By experiment, one obtains for SnO2 (cassiterite, 298 K) a standard entropy of 49 J/(mol K).
Measurements on VC0.88 (298 K) yield a standard entropy of 26 J/(mol K).
By experiment, one obtains for Na3AlF6 (monoclinic, 298 K) a standard entropy of 238.5 J/(mol K).
By experiment, one obtains for OsF6 (298 K) a standard entropy of 246 J/(mol K).
Measurements on UB2 (hexagonal, 298 K) yield a standard entropy of 55.1 J/(mol K).
Measurements on Ca2MgSi2O7 (akermanite, 298 K) yield a standard entropy of 212 J/(mol K).
Measurements on HgO (298 K) yield a standard entropy of 72 J/(mol K).
Measurements on WCl6 (α, 298 K) yield a standard entropy of 234 J/(mol K).
Measurements on FeS2 (FeS2 type, 298 K) yield a standard entropy of 52.93 J/(mol K).
By experiment, one obtains for CoB (Pnma, B27, 298 K) a standard entropy of 30.5 J/(mol K).
By experiment, one obtains for HgS (F-43m, metacinnabar, 298 K) a standard entropy of 88.3 J/(mol K).
Measurements on CaCO3 (aragonite, 298 K) yield a standard entropy of 89.5 J/(mol K).
Measurements on B (rhombohedral, 298.15 K) yield a standard entropy of 5.9 J/(mol K).
Measurements on CuFeO2 yield a standard entropy of 88.6 J/(mol K).
By experiment, one obtains for Sr(NO3)2 (298 K) a standard entropy of 195 J/(mol K).
By experiment, one obtains for GaAs (cubic, 298 K) a standard entropy of 64.2 J/(mol K).